| formula | heat capacity [J/(mol K)], lab-measured |
|---|---|
| Ir (298 K) | 25 |
| CaSO4(H2O)2 (gypsum, mean over 0 to 100 C, 273 to 373 K) | 186 |
| Sb (273 K) | 25 |
| Na2HPO4(H2O)12 (mean over the temperature range, 275 to 307 K) | 558 |
| P (white, cubic, 298 K) | 24 |
| Cd (293 K) | 26 |
| Mg (290 to 373 K) | 25 |
| Ti (298 K) | 25 |